Laboratory data

Q: What band gap has been measured for CdS?
A: 2.4 eV.

Q: What band gap has been measured for InSb (298 K)?
A: 0.2 eV.

Task: give the experimental result for CrSi2 (thermal gap, resistivity and Hall effect).
Answer: band gap 0.3 eV

Task: give the experimental result for Cu2CdSnSe4.
Answer: band gap 0.9 eV

Q: What band gap has been measured for CdSiAs2 (I-42d, chalcopyrite, direct, 298 K)?
A: 1.6 eV.

Q: What band gap has been measured for CdSiAs2 (chalcopyrite)?
A: 1.5 eV.

Task: give the experimental result for SnTe (direct, 4 K).
Answer: band gap 0.2 eV

Q: What band gap has been measured for SiC (cubic, indirect, 300 K)?
A: 2.2 eV.